[experimental] LiNi0.5Mn1.5O4 (spinel, 4.2 K): saturation moment per atom = 0.469 μB
[experimental] Co0.855P0.145 (amorphous, per Co atom, extrapolated to 0 K, 0 K): saturation moment per atom = 0.752 μB
[experimental] Ni0.6Zn0.4Fe2O4 (spinel): saturation moment per atom = 0.686 μB
[experimental] NdCr2Si2C (P4/mmm, polycrystal, CeMg2Si2 type, polycrystal average, not easy-axis value, 2 K): saturation moment per atom = 0.31 μB
[experimental] Co2CrAl (Fm-3m, conventional full-Heusler, Cu2MnAl type): saturation moment per atom = 0.5 μB
[experimental] GdCo2Cu3 (4.2 K): saturation moment per atom = 0.733 μB
[experimental] Mn0.8Zn0.2Fe2O4 (spinel): saturation moment per atom = 0.829 μB
[experimental] RbMnFe(CN)6 (powder, low-temperature tetragonal, 3 K): saturation moment per atom = 0.24 μB
[experimental] GdI2 (bulk): saturation moment per atom = 2.44 μB
[experimental] Co (film, fcc, 9 Å film between Cu and Ni, 62 Å Ni, 298 K): saturation moment per atom = 1.71 μB
[experimental] Fe (bcc): saturation moment per atom = 2.2 μB
[experimental] Co2MnAl: saturation moment per atom = 1 μB
[experimental] HoCo4B (P6/mmm, CeCo4B type, 4.2 K): saturation moment per atom = 1.02 μB
[experimental] Ni (extrapolated to 0 K, 0 K): saturation moment per atom = 0.619 μB
[experimental] ErCo4B: saturation moment per atom = 0.908 μB
[experimental] Mg0.8Zn0.2Fe2O4: saturation moment per atom = 0.429 μB
[experimental] LiHoF4 (I41/a, scheelite, approximate, Ising moment per Ho ion, along c): saturation moment per atom = 1.2 μB
[experimental] GdAl2 (Fd-3m, C15): saturation moment per atom = 2.33 μB
[experimental] Co0.865P0.135 (amorphous, per Co atom, extrapolated to 0 K, 0 K): saturation moment per atom = 0.796 μB
[experimental] NiFe1.55Al0.45O4 (quenched from 1350 C, extrapolated to 0 K): saturation moment per atom = 0.17 μB
[experimental] Tb (α′, ferromagnetic moment near 0 K, along b): saturation moment per atom = 9.34 μB
[experimental] MnB2 (P6/mmm, AlB2 type): saturation moment per atom = 0.0633 μB
[experimental] Co2MnSn (Fm-3m, film, L2_1 Heusler, 5 K): saturation moment per atom = 1.24 μB
[experimental] La0.60Sr0.40Fe0.10Mn0.90O3 (perovskite, maximum field 2 T, 10 K): saturation moment per atom = 0.622 μB